Ag (film, at 600 nm, freshly evaporated mirror coating) | measured | reflectance 98.6 %
W (at 500 nm, polished) | measured | reflectance 49 %
NH4Cl (at 63000 nm, solid, residual-ray band) | measured | reflectance 54.7 %
Fe (Im-3m, at 700 nm, bcc, native iron mineral, polished section) | measured | reflectance 61.8 %